Values from experiment

## Cs2MnCoF6 (12R)
Experimental results
Curie temperature: 53 K

## Rb2CrCl4 (K2NiF4 type, varies with sample preparation)
Experimental results
Curie temperature: 57 K

## V0.8Cr2.2S4 (C2/m, monoclinic)
Experimental results
Curie temperature: 7 K

## La0.8Ca0.2MnO3 (natural oxygen isotopes, approximate)
Experimental results
Curie temperature: 205 K

## ThCu3Mn4O12 (Im-3, perovskite-like)
Experimental results
Curie temperature: 430 K

## Ca14MnSb11 (Ca14AlSb11 type)
Experimental results
Curie temperature: 65 K

## Sr2FeMoO6 (I4/mmm)
Experimental results
Curie temperature: 425 K

## MnFe0.89Ni0.06P0.51Si0.45B0.04 (P-62m, polycrystal, Fe2P type, first-order transition, in 1 T field)
Experimental results
Curie temperature: 308 K